Hg3TeCl4 (incongruent) was studied experimentally, and its melting point equals 312 °C.
As measured, La3In (incongruent, peritectic) is found to have a melting point of 816 °C.
KrF2(SbF5)2 was studied experimentally, and its melting point equals 50 °C.
As measured, SnSe2 is found to have a melting point of 650 °C.